Reported measurements

composition	density (experimental) [g/cm³]
ScBO3 (laser host, lightly Yb-doped)	3.45
Al(PO3)3 (tetragonal)	2.78
Sr2(BN2)Br (trigonal, X-ray density)	3.77
Ag2O (Pn-3m)	7.143
SrAl3(PO4)(SO4)(OH)6 (R-3m, svanbergite, calculated from unit cell)	3.24
(NH4)2B4O7(H2O)4 (tetragonal, given as specific gravity)	1.58
SiO2 (β-tridymite, intermediate hexagonal form, 390 K)	2.24
Al2Si2O5(OH)4 (nacrite)	2.54
Pb (fcc, solid at melting point, 600 K)	11.005
Cu9NiSn3 (F-43m, Cu41Sn11 type)	8.68
Ga (specific gravity, historical measurement)	5.94
Ca (β, 753 K)	1.52
Cd3As2 (tetragonal Zn3P2 type)	6.25
(NH4)2S2O3 (monoclinic, 298 K)	1.679
Co3(AsO4)2(H2O)8	3
Na4B10O17(H2O)7 (P-1, ezcurrite)	2.053
CsI (Pm-3m, CsCl type)	4.51
Au (native mineral, specific gravity)	19.3
Rb2CdSn3S8 (β, cubic, calculated from X-ray cell)	3.675
Be3Al2Si6O18 (P6/mcc, beryl, aquamarine variety, specific gravity)	2.69
Y3Al5O12 (garnet, cubic)	4.56
Gd2SiO5 (scintillator crystal)	6.7
Nd (293 K)	6.97
Mg3Al2(SiO4)3 (Ia-3d, garnet, given as specific gravity)	3.6
CuGaTe2 (I-42d, chalcopyrite, 298 K)	5.95
K2MnO3 (298 K)	3.071
Na6FeAl4Si8O26 (C2/m, naujakasite)	2.622
DyCl3 (C2/m, monoclinic)	3.6
Sb (287 K)	6.72
PbTiO3	7.94
CaSn(BO3)2 (R-3, nordenskiöldine, dolomite type, calculated from X-ray cell)	4.22
NaSb3F10 (P63)	4.23